Experimental results

composition	Pockels coefficient (experimental) [pm/V]
Sr0.50Ba0.50Nb2O6 (at 633 nm, 4mm, effective rc, unclamped)	205
BaTiO3 (tetragonal, r33, unclamped, 293 K)	97
Ba2NaNb5O15 (at 633 nm, orthorhombic, r33, clamped, about 100 MHz, 298 K)	29
BaTiO3 (r13, clamped (high frequency), 298 K)	8
LiIO3 (hexagonal, r51, 298 K)	3.3
Ba2NaNb5O15 (at 633 nm, r23, at zero frequency)	13
ZnS (at 3390 nm, wurtzite, r33, clamped)	1.7
Ba2NaNb5O15 (orthorhombic tungsten bronze, r13)	17
KH2PO4 (at 700 nm, r63, unclamped, 298 K)	-9.4
SiO2 (at 630 nm, point group 32, r11)	0.29
GaAs (F-43m, at 1500 nm, zincblende, r41, unclamped, printed without sign)	1.3
RbH2PO4 (at 633 nm, r41)	7.7
LiTaO3 (point group 3m, r13, unclamped)	8
NaClO3 (at 589 nm, r41, unclamped)	0.4
ZnTe (at 633 nm, r41)	4.04
LiTaO3 (at 633 nm, r33, clamped (high frequency))	33
NH4H2PO4 (at 633 nm, r41 = r52)	23.41
Ba2NaNb5O15 (at 633 nm, orthorhombic, r42, unclamped, 298 K)	92
Sr0.6Ba0.4Nb2O6 (r13, approximate typical value)	24
CuBr (at 525 nm, r41)	0.85
KTiOAsO4 (r23, clamped)	21
BaTiO3 (at 632.8 nm, r33, unclamped, 298 K)	105
GaAs (F-43m, at 3390 nm, zincblende, r41)	1.24
Ca2Nb2O7 (at 632.8 nm, monoclinic, r32, clamped)	6.4